Measured properties

Experiment gives K2FeC60 (powder, fcc, nominal composition, from Fe2+ chloride) a superconducting temperature of 16.5 K.

Experiments find that HgBa2Ca2Cu3O8 (powder, Hg1223, optimally doped, O2-annealed, onset) has a superconducting temperature of 134 K.

Experiments find that Hg0.8Tl0.2Ba2Ca3Cu4O10.609 (ceramic, zero resistance, as sintered) has a superconducting temperature of 104 K.

Experiment gives PrV2Al20 (residual resistivity ratio about 19) a superconducting temperature of 0.05 K.